{"formula": "Mg2SiO4 (forsterite, displacement along [001], along [010])", "source": "measured", "transverse speed of sound [km/s]": 4.521}
{"formula": "MgSiO3 (perovskite, isotropic aggregate (VRH) from single-crystal moduli, 298 K)", "source": "measured", "transverse speed of sound [km/s]": 6.69}
{"formula": "Mg1.86Fe0.14SiO4 (olivine, displacement along [010], along [100])", "source": "measured", "transverse speed of sound [km/s]": 4.886}
{"formula": "PbMoO4 (polarised along [001], along [100])", "source": "measured", "transverse speed of sound [km/s]": 1.99}
{"formula": "MnO (isotropic average from elastic moduli, 500 K)", "source": "measured", "transverse speed of sound [km/s]": 3.47}
{"formula": "Y (along c, 293 K)", "source": "measured", "transverse speed of sound [km/s]": 2.33}
{"formula": "LiCl (Fm-3m, rock salt, Hill average of single-crystal constants, 295 K)", "source": "measured", "transverse speed of sound [km/s]": 3.052}
{"formula": "Si (polarised along in-plane <110>, along [110], 298 K)", "source": "measured", "transverse speed of sound [km/s]": 4.674}
{"formula": "C60 (3D-polymerized fullerite, superhard, quenched after synthesis at 12.5 GPa and 1000 K)", "source": "measured", "transverse speed of sound [km/s]": 9.4}
{"formula": "FeBO3 (trigonal, Hill average from measured single-crystal stiffnesses, 298 K)", "source": "measured", "transverse speed of sound [km/s]": 5.186}
{"formula": "KBr (polarized along [1-10], along [110], 293 K)", "source": "measured", "transverse speed of sound [km/s]": 2.29}
{"formula": "Mg1.86Fe0.14SiO4 (olivine, displacement along [001], along [100])", "source": "measured", "transverse speed of sound [km/s]": 4.874}